Measured properties

composition & method & saturation moment per atom [μB] \\
\hline
CoFe2O4 (film, spinel, 180 nm continuous film, along c, 10 K) & experiment & 0.31 \\
Cr0.15Ni0.7Fe2.15O4 (from saturation magnetisation at 10 K, 10 K) & experiment & 0.34 \\
Li0.5Fe1.5GaO4 (spinel, quenched) & experiment & 0.47 \\
Fe3(PO4)2(H2O)4 (ludlamite, net moment of canted spin array, along b) & experiment & 0.097 \\
Pd3Fe (atomically ordered, extrapolated to 0 K and infinite field, 0 K) & experiment & 1.1 \\
NiAl0.45Fe1.55O4 (spinel) & experiment & 0.087 \\
Fe (monolayer, pseudomorphic (110) monolayer on W(110), extrapolated to 0 K from 220-300 K, 0 K) & experiment & 2.5 \\
Fe & experiment & 2.2 \\
CrO2 (saturation moment extrapolated to 0 K) & experiment & 0.67 \\
Ni (total moment, spin plus orbital) & experiment & 0.62 \\
Pr0.66Dy0.34Co2 (4.2 K) & experiment & 0.063 \\
Mg1.2Fe1.6Ti0.2O4 (Fd-3m, polycrystal, spinel, slowly cooled from 1200 C) & experiment & 0.15 \\
GdCo2 (amorphous, extrapolated to 0 K) & experiment & 1.4 \\
BiMnO3 (film, thin film) & experiment & 0.44 \\
Ni0.98Al0.02 (extrapolated to 0 K) & experiment & 0.54 \\
Sr1.9Eu0.1FeMoO6 (Fm-3m, cubic double perovskite, 18.78% Fe/Mo antisite defects, 5 K) & experiment & 0.25 \\
La0.65Sr0.35MnO3 (measured at 90 K, not extrapolated to 0 K, 90 K) & experiment & 0.73 \\
PrCuAl (Fe2P type, printed per rare-earth atom) & experiment & 0.57 \\
HfFe2 (Fd-3m, MgCu2 type) & experiment & 0.97 \\
Fe78Si9B13 (amorphous, as-quenched, extrapolated to 0 K) & experiment & 1.6 \\
LaCoO3 (film, tensile-strained epitaxial film on LSAT(110), 10 K) & experiment & 0.12 \\
Ni2Mn1.4In0.56Si0.04 (at 5 T, martensitic state, 5 K) & experiment & 0.43 \\
UGe2 & experiment & 0.47 \\
GdCo3.25Al1.75 (4.2 K) & experiment & 0.81 \\
CuCr1.75Rh0.25Se4 (Fd-3m, spinel, 4.5 K) & experiment & 0.57 \\
Fe0.709Cr0.291 (disordered alloy) & experiment & 1.4 \\
Fe2.5Cr0.5Al0.5Si0.5 (spontaneous magnetisation at 300 K, 300 K) & experiment & 0.68 \\
MnB (low-temperature saturation value) & experiment & 0.96 \\
CrO2 (extrapolated to 100% CrO2 from product with about 50% CrO2) & experiment & 0.69 \\
Ba3Cu2Fe24O41 (Z-type, 0 K) & experiment & 0.39 \\
NiMnSb (F-43m, C1b) & experiment & 1.3 \\
Na2FeAlF7 (spontaneous moment, extrapolated to 0 K) & experiment & 0.029 \\